According to lab measurements, FeS2 (Pa-3, pyrite, 299 K) has a unit cell of a = 5.407 Å.
In the laboratory, GaN (P63mc, wurtzite, relaxed) shows a unit cell of c = 5.185 Å.